Reported measurements

CuCl (cubic (Td), heavy holes) by measurement -> hole mass 2.4 m_e
Ge (density-of-states, 300 K) by measurement -> hole mass 0.4 m_e
Pb0.7Sn0.3Te (1.3e+17 carriers per cm³, p-type, cyclotron mass at Fermi level, transverse, 4.2 K) by measurement -> hole mass 0.0115 m_e
ZnSnSb2 (third valence band (p3), 300 K) by measurement -> hole mass 0.25 m_e